Experiment gives Mo6Se8 (ceramic, Chevrel phase, nominal Mo6.3Se8 sample, calorimetric) a Debye temperature of 177 K.